[experimental] Fe9(PO4)4(OH)12 (laubmannite): density = 3.3 g/cm³